Measured properties

compound & method & thermal conductivity [W/(m K)] \\
\hline
BeO (ceramic, 99.5% BeO, 473 K) & experiment & 165 \\
Mn (smoothed by polynomial fit, 298 K) & experiment & 7.759 \\
BaFe12O19 (P63/mmc) & experiment & 4 \\
Pt0.442Rh0.558 (60 wt% Pt, 40 wt% Rh, 400 K) & experiment & 51.9 \\